Values from experiment

- GaN (P63mc, wurtzite, direct): band gap (measured) 3.44 eV
- In2Se3 (indirect): band gap (measured) 1.29 eV
- In0.27Ga0.73P (direct, at direct-indirect crossover): band gap (measured) 2.2 eV
- Pr2O3 (hexagonal): band gap (measured) 3.8 eV
- SiC (P63mc, 8H, exciton energy gap, exciton binding energy not added, 4.2 K): band gap (measured) 2.8 eV
- Ga0.5In0.5As (polycrystal, direct, n = 5e16 to 2.5e18 cm-3, photoconductivity, 100 K): band gap (measured) 0.8 eV
- ZnS (film, chemical bath deposited): band gap (measured) 3.68 eV
- Cd0.07Zn0.93O (film, epitaxial PLD film): band gap (measured) 2.99 eV
- YbTe (Fm-3m, rock salt): band gap (measured) 1.8 eV
- GaAs (ZnS type, 298 K): band gap (measured) 1.35 eV
- CuInS2 (photocathode material): band gap (measured) 1.45 eV
- InP (approximate value): band gap (measured) 1.35 eV